Ag3AsS3 (R3c, at 400 nm, proustite, R2, higher of two polarisations) | lab-measured | reflectance 40 %